C (Fd-3m, diamond, high-temperature limit, from thermal expansion) by measurement -> Grüneisen parameter 1.3
CdS (P63mc, wurtzite, low-temperature limit, from thermal expansion) by measurement -> Grüneisen parameter -0.8
NaCl (298 K) by measurement -> Grüneisen parameter 1.6
KI (298 K) by measurement -> Grüneisen parameter 1.6
Ni (nominal value, 300 K) by measurement -> Grüneisen parameter 1.8
Au (fcc, 298 K) by measurement -> Grüneisen parameter 3
Au (fcc, from expansion, compressibility and heat capacity, 298 K) by measurement -> Grüneisen parameter 3
Fe2SiO4 (300 K) by measurement -> Grüneisen parameter 1.2